Table 6. Band-gap energy of some solids
Material	Eg (eV)
SrY₂S₄	3.1
Ce₆Si₄S₁₇	2.56
Tl₃TaS₄	2.6
zinc disulfide	2.7
Ce₃Cl(SiS₄)₂	2.77
Cu₂BaSnSe₂S₂	1.63